When Cu (mean over 0-100 C, 273 to 373 K) is measured, the heat capacity is 24.5 J/(mol K).